## NaCl ((100) face, 298 K)
Experimental results
surface energy: 0.27 J/m²

## InP ((110) face, fracture surface energy)
Experimental results
surface energy: 0.86 J/m²

## Si ((111) face)
Experimental results
surface energy: 1.24 J/m²

## MgO (Fm-3m, (001) face, rock-salt)
Experimental results
surface energy: 1.2 J/m²

## MgO (Fm-3m, (001) face, periclase, in vacuum, recalculated from original data, 98 K)
Experimental results
surface energy: 1.6 J/m²

## MgO ((100) face, in air, 298 K)
Experimental results
surface energy: 1.1 J/m²

## MgO ((100) face, approximate value)
Experimental results
surface energy: 1.2 J/m²

## Cu ((100) face, 300 K)
Experimental results
surface energy: 1.7 J/m²